Experimental results

In the laboratory, Hg (solid, 77 K) shows a resistivity of 5.8 μΩ cm.
According to lab measurements, Cd (P63/mmc, hcp, in the basal plane, 293 K) has a resistivity of 6.87 μΩ cm.
According to lab measurements, Ni (polycrystal, 78.2 K) has a resistivity of 0.55 μΩ cm.
In the laboratory, Zn (residual resistivity subtracted, 150 K) shows a resistivity of 2.7 μΩ cm.